Task: give the experimental result for Al2.25Si0.75O4.875 (mullite (3:2), 293 to 1273 K).
Answer: linear thermal expansion coefficient 4.5 10⁻⁶/K

Task: give the experimental result for Al2O3 (mean coefficient, in the basal plane, 293 to 773 K).
Answer: linear thermal expansion coefficient 7.7 10⁻⁶/K

Q: What linear thermal expansion coefficient has been measured for Fe0.879Si0.121 (polycrystal, Fe-6.5 wt% Si, rapidly quenched, 423 K)?
A: 11.6 10⁻⁶/K.

Q: What linear thermal expansion coefficient has been measured for Al2SiO5 (sillimanite, along c, 298 to 1173 K)?
A: 4.8 10⁻⁶/K.

Task: give the experimental result for Al2O3 (sapphire, derivative of smooth fit to measured expansion, along 59° from c axis, 1000 K).
Answer: linear thermal expansion coefficient 9.05 10⁻⁶/K

Q: What linear thermal expansion coefficient has been measured for ThO2 (ceramic, fluorite, 298 K)?
A: 9.6 10⁻⁶/K.

Q: What linear thermal expansion coefficient has been measured for Al4.78Si1.22O9.61 (mullite, along c, 1273 to 1673 K)?
A: 6.9 10⁻⁶/K.

Task: give the experimental result for Si3N4 (P31c, α, along a, 273 to 1273 K).
Answer: linear thermal expansion coefficient 3.61 10⁻⁶/K

Task: give the experimental result for Ca (fcc, 298 K).
Answer: linear thermal expansion coefficient 22 10⁻⁶/K

Task: give the experimental result for Th0.961U0.039O2 (Fm-3m, fluorite, 293 to 1173 K).
Answer: linear thermal expansion coefficient 9.35 10⁻⁶/K

Task: give the experimental result for NdBa0.5Sr0.5Co1.8Cu0.2O5.42 (P4/mmm, ceramic, tetragonal double perovskite, mean, in air, 308 to 1173 K).
Answer: linear thermal expansion coefficient 21.01 10⁻⁶/K

Task: give the experimental result for GaN (P63mc, film, wurtzite, on sapphire, along c, 700 to 750 K).
Answer: linear thermal expansion coefficient 5.8 10⁻⁶/K